Experiments find that CuInSe2 (chalcopyrite) has an electron affinity of 4.6 eV.
Experiment gives ZnO ((000-1) face, sputtered and annealed, extrapolated to time zero after annealing) an electron affinity of 4.5 eV.
Experiment gives Y2O3 an electron affinity of 1.84 eV.
Experiments find that C ((111) face, diamond, hydrogen-terminated surface) has an electron affinity of -1.3 eV.
Experiment gives BN (cubic) an electron affinity of -0.3 eV.
Experiment gives Ne (solid, from V0, the conduction band bottom relative to vacuum, 4 K) an electron affinity of -1.3 eV.
Experiment gives PbS (300 K) an electron affinity of 4.6 eV.
Experiment gives GaN an electron affinity of 4.2 eV.
Experiment gives Ge (p-type, net acceptors 3e16 cm-3) an electron affinity of 4.13 eV.
Experiments find that K2CsSb (cubic, p-type) has an electron affinity of 1.1 eV.
Experiment gives GaP an electron affinity of 3.7 eV.
Experiments find that CdTe has an electron affinity of 4.28 eV.
Experiment gives Si an electron affinity of 4.15 eV.
Experiments find that Si (cubic) has an electron affinity of 4.05 eV.
Experiment gives SiO2 (amorphous, film, thermally grown on Si, from band diagram combining photoemission data) an electron affinity of 0.9 eV.
Experiments find that AlAs (F-43m, zincblende, 298 K) has an electron affinity of 3.51 eV.
Experiment gives MgO (Fm-3m, rocksalt, 300 K) an electron affinity of 0.85 eV.
Experiment gives Li3Sb (hexagonal, n-type) an electron affinity of 2.9 eV.
Experiments find that AlSb ((110) face) has an electron affinity of 3.65 eV.
Experiment gives Ge ((111) face) an electron affinity of 4.13 eV.
Experiments find that GaN has an electron affinity of 3.4 eV.
Experiment gives In0.53Ga0.47As an electron affinity of 4.6 eV.
Experiments find that InAs (F-43m, zincblende, 298 K) has an electron affinity of 4.92 eV.
Experiment gives Cs3Sb (cubic) an electron affinity of 0.4 eV.
Experiments find that SnO2 has an electron affinity of 4.8 eV.
Experiment gives SnO2 (film, undoped, spin-coated) an electron affinity of 4.31 eV.
Experiments find that Ne (Fm-3m, fcc) has an electron affinity of -1.4 eV.
Experiments find that NaI has an electron affinity of 1.5 eV.
Experiments find that In0.53Ga0.47As (approximate) has an electron affinity of 4.6 eV.
Experiment gives Cs3Sb (cubic, p-type photocathode) an electron affinity of 0.45 eV.
Experiment gives C (Fd-3m, diamond, 298 K) an electron affinity of 0.9 eV.
Experiment gives GaAs ((100) face, MBE-grown surface) an electron affinity of 4.2 eV.